As measured, PdSi (film, beam-reacted thin film on Si, second sample set) is found to have a resistivity of 20 μΩ cm.
As measured, Ti (residual resistivity subtracted, 80 K) is found to have a resistivity of 4.8 μΩ cm.
NbN0.90 (porous sample, corrected for porosity, 77 K) was studied experimentally, and its resistivity equals 45 μΩ cm.
Pb (80 K) was studied experimentally, and its resistivity equals 4.8 μΩ cm.
As measured, Ta (film, β, nanometre-thick film, 298 K) is found to have a resistivity of 190 μΩ cm.
Pt (around room temperature) was studied experimentally, and its resistivity equals 9.8 μΩ cm.
Ni2B (298 K) was studied experimentally, and its resistivity equals 14 μΩ cm.
As measured, Au (bulk, 298 K) is found to have a resistivity of 2.4 μΩ cm.
As measured, W (drawn, 293 K) is found to have a resistivity of 5.6 μΩ cm.
As measured, Cu (293 K) is found to have a resistivity of 1.7 μΩ cm.
As measured, Ba (Im-3m, bcc, 295 K) is found to have a resistivity of 38 μΩ cm.
As measured, Cu0.381Ni0.619 (alloy, composition converted from wt%, 400 K) is found to have a resistivity of 48 μΩ cm.